Laboratory data

[measured] Al2O3 (R-3c, corundum, 298 K): elastic constant C11 = 497 GPa
[measured] Na0.91Ca0.09Al1.09Si2.91O8 (plagioclase, natural An9, finely twinned, treated as monoclinic, X=a Y=b Z=c*): elastic constant C11 = 74.9 GPa
[measured] RbCl (304 K): elastic constant C11 = 36.09 GPa
[measured] Sr8Ga16Ge30 (clathrate, 298 K): elastic constant C11 = 100 GPa
[measured] Tb (hexagonal, 298 K): elastic constant C11 = 69.2 GPa
[measured] Ag (75 K): elastic constant C11 = 130.54 GPa
[measured] Bi12GeO20 (cubic): elastic constant C11 = 120 GPa
[measured] H2O (ice I, hexagonal, adiabatic): elastic constant C11 = 13.5 GPa
[measured] Nb (Im-3m, bcc, 298 K): elastic constant C11 = 246.2 GPa
[measured] W (adiabatic, 0 K): elastic constant C11 = 532.6 GPa
[measured] TiO2 (tetragonal, 4/mmm): elastic constant C11 = 266 GPa
[measured] KY(WO4)2 (dielectric axes frame, X=Nm, Y=Ng, Z=Np): elastic constant C11 = 202.2 GPa
[measured] TeO2: elastic constant C11 = 53.2 GPa
[measured] ZnSe (cubic, 298 K): elastic constant C11 = 85 GPa
[measured] CdSe (P63mc, B4 (α-ZnS type), 298 K): elastic constant C11 = 74.9 GPa
[measured] GaN (hexagonal): elastic constant C11 = 374 GPa